Reported measurements

According to lab measurements, MgFe2O4 (Fd-3m, spinel, approximate) has a melting point of 1750 °C.

In the laboratory, P2S5 shows a melting point of 276 °C.

According to lab measurements, Mn3O4 has a melting point of 1564 °C.

In the laboratory, GeH3NCO shows a melting point of -44 °C.

In the laboratory, AlBr3 (trigonal) shows a melting point of 97.45 °C.

In the laboratory, Sr2CdGe2OS6 (tetragonal, congruent) shows a melting point of 941 °C.

In the laboratory, Lu (P63/mmc, hcp) shows a melting point of 1675 °C.

According to lab measurements, Mg2B2O5 (whisker) has a melting point of 1360 °C.

According to lab measurements, EuBr2 has a melting point of 702 °C.

According to lab measurements, NaNO3 has a melting point of 306 °C.

According to lab measurements, LaGaSe3 (congruent) has a melting point of 1120 °C.

In the laboratory, F5TeOSO2Cl shows a melting point of -66 °C.

In the laboratory, Hg (solid) shows a melting point of -40 °C.

According to lab measurements, OsF6 (bcc) has a melting point of 32.1 °C.

In the laboratory, (NPCl2)3 (Pnma) shows a melting point of 112.8 °C.

In the laboratory, Cu (polycrystal, oxygen-free high-conductivity, annealed) shows a melting point of 1083 °C.

In the laboratory, LiF shows a melting point of 844 °C.

According to lab measurements, CaMoO4 has a melting point of 1445 °C.

In the laboratory, Te3Cl2 (P21/c, incongruent (peritectic)) shows a melting point of 239 °C.

In the laboratory, Sb2S3 (artificial) shows a melting point of 546 °C.

According to lab measurements, Ga6Ho (incongruent) has a melting point of 312 °C.

In the laboratory, VN (approximate) shows a melting point of 2300 °C.

According to lab measurements, Mo2B (I4/mcm, CuAl2 type) has a melting point of 2280 °C.

According to lab measurements, Sm2O3 has a melting point of 2330 °C.